| formula | second-harmonic coefficient [pm/V], experimental |
|---|---|
| Te (at 10000 nm, d11) | 650 |
| Ba2NaNb5O15 (d31) | -14.7 |
| BiB3O6 (at 1079.5 nm, d25) | 2.3 |
| LiNbO3 (at 852 nm, d33, absolute value, congruent (Li/Nb = 0.946)) | 25.7 |
| Ag3AsS3 (at 1500 nm, proustite, d15) | 15.3 |
| Gd2(MoO4)3 (orthorhombic, d32) | 2.3 |
| LiNbO3 (at 1058.2 nm, trigonal, d22) | 2.58 |
| GaAs (largest off-diagonal component, component not named) | 125 |
| Se (at 10600 nm, d11) | 96.3 |
| KH2PO4 (d14) | 0.37 |
| LiTaO3 (at 1064 nm, d31, relative to quartz d11 = 0.3 pm/V) | 0.85 |
| LiB3O5 (d31 = d15) | -0.67 |